Reported measurements

Measurements on Pt (80 K) yield a Seebeck coefficient of 5.8 μV/K.
Measurements on Ba8Ga16Ge30 (3.1e+20 carriers per cm³, clathrate, 100 K) yield a Seebeck coefficient of -15 μV/K.
Measurements on Rh (500 K) yield a Seebeck coefficient of 0.5 μV/K.
By experiment, one obtains for Al70Ni15Co15 (decagonal quasicrystal, along c, 298 K) a Seebeck coefficient of 3.5 μV/K.